Task: give the experimental result for Tm (P63/mmc, polycrystal, hcp, to spiral order; ferromagnetic below about 20 K).
Answer: Néel temperature 60 K

Q: What Néel temperature has been measured for SeMnO3 (Pnma, powder, perovskite)?
A: 54 K.